{"formula": "Fe0.882Ni0.118 (for Fe, 1273 to 1473 K)", "source": "measured", "activation energy of diffusion [kcal/mol]": 66.6}
{"formula": "Zr0.985Mn0.015 (polycrystal, for Mn, 1173 to 1473 K)", "source": "measured", "activation energy of diffusion [kcal/mol]": 28.7}
{"formula": "Nb0.949Zr0.051 (for Nb)", "source": "measured", "activation energy of diffusion [kcal/mol]": 108}
{"formula": "Al (for Fe, 823 to 909 K)", "source": "measured", "activation energy of diffusion [kcal/mol]": 46}
{"formula": "Fe (Im-3m, polycrystal, α, for Au, 1073 to 1173 K)", "source": "measured", "activation energy of diffusion [kcal/mol]": 62.4}
{"formula": "V (polycrystal, for O, 343 to 463 K)", "source": "measured", "activation energy of diffusion [kcal/mol]": 29.01}
{"formula": "Ca5(PO4)3F (apatite, Durango apatite, for He, 373 to 573 K)", "source": "measured", "activation energy of diffusion [kcal/mol]": 32.9}
{"formula": "Ag0.9984Sn0.0016 (for Ag, 973 to 1103 K)", "source": "measured", "activation energy of diffusion [kcal/mol]": 41.7}
{"formula": "Fe (α, chemical diffusion, solid solution range, for Mo, 1063 to 1458 K)", "source": "measured", "activation energy of diffusion [kcal/mol]": 60}
{"formula": "C (graphite, for U, in the basal plane, 1673 to 2473 K)", "source": "measured", "activation energy of diffusion [kcal/mol]": 115}
{"formula": "Ag (polycrystal, for Ge, 913 to 1143 K)", "source": "measured", "activation energy of diffusion [kcal/mol]": 36.5}
{"formula": "UO2 (fused UO2, annealed in vacuum, apparent, for Xe, 1473 to 1773 K)", "source": "measured", "activation energy of diffusion [kcal/mol]": 120}